Energy gap
- ErIr₄B₄: 0 eV
- Eu₃S₄: 1.7 eV